{"formula": "SiC (P63mc, 4H, double acceptor (2-/-), hexagonal and cubic sites, Z1/2, for C vacancy)", "source": "experimental", "defect level below the conduction band [eV]": 0.7}